The gap is 5.16 eV for Ca5(PO4)2(SiO4) and 3.1 eV for LaOCuS.